- CdSe (below the gap): refractive index (measured) 2.55
- SnO2 (rounded to one decimal, opacifier crystals in glaze): refractive index (measured) 2
- NaF (at 199 nm, 293 K): refractive index (measured) 1.3805
- GeO2 (amorphous): refractive index (measured) 1.6
- S (at 535 nm, α, orthorhombic, least principal value): refractive index (measured) 1.9764
- CsGa(SO4)2(H2O)12 (at 486.1 nm, alum): refractive index (measured) 1.4703
- HIO3 (at 1064 nm, least principal value, 293 K): refractive index (measured) 1.813
- MgO (long-wavelength limit, n infinity): refractive index (measured) 1.718